Reported measurements

## Am (298 K)
Measured results
heat capacity: 28 J/(mol K)

## SrWO4 (298 K)
Measured results
heat capacity: 125.5 J/(mol K)

## Al (300 K)
Measured results
heat capacity: 24.38 J/(mol K)

## CaSO4 (anhydrite, 273 K)
Measured results
heat capacity: 102.7 J/(mol K)